Experimental results

## PuB4
Measured results
density: 9.36 g/cm³